Laboratory data

By experiment, one obtains for Zn(ClO4)2(H2O)6 (at 589 nm, in the basal plane) a refractive index of 1.508.
Measurements on FeAl2(SO4)4(H2O)22 (at 589 nm, halotrichite, greatest principal value) yield a refractive index of 1.49.
Measurements on C (Fd-3m, at 589 nm, diamond) yield a refractive index of 2.412.
By experiment, one obtains for Na3PO4(H2O) (at 589 nm, middle principal value) a refractive index of 1.499.
Measurements on BaTiO3 (at 633 nm, uniaxial, along c) yield a refractive index of 2.363.
Measurements on UO2CO3(H2O) (at 589 nm, greatest principal value) yield a refractive index of 1.612.
By experiment, one obtains for AlP (near the band gap wavelength) a refractive index of 3.03.
Measurements on Al2O3 (R-3c, ruby, lightly Cr-doped, along c) yield a refractive index of 1.755.